Experiment gives AlAs (at 827 nm, at about 1.5 eV) a refractive index of 3.
Experiment gives NbSi2 (P6222, at 590.4 nm, C40, along c) a refractive index of 3.484.
Experiments find that CaF2 (IR window material) has a refractive index of 1.4.
Experiment gives Zr(SO4)2(H2O)4 (at 589 nm, middle principal value) a refractive index of 1.655.
Experiment gives ZnS (at 360 nm, hexagonal (6mm), along c) a refractive index of 2.709.
Experiments find that NaH2AsO4(H2O)1 (at 589 nm, least principal value, 298 K) has a refractive index of 1.5382.
Experiment gives As20Ge20S60 (amorphous, film, at 632.8 nm, before light exposure, film under 100 nm thick) a refractive index of 2.369.
Experiment gives SrF2(HF)2.5 (at 589 nm, greatest principal value) a refractive index of 1.4.
Experiment gives KNa3Si4Al4O16 (P63, at 589 nm, nepheline, in the basal plane) a refractive index of 1.54.
Experiments find that NaH2PO4(H2O)2 (at 589 nm, middle principal value, 298 K) has a refractive index of 1.4629.
Experiments find that Al2.4Si0.6O4.8 (Pbam, at 589 nm, mullite (2:1), greatest principal value) has a refractive index of 1.663.
Experiment gives TlCl (at 589 nm, 298 K) a refractive index of 2.247.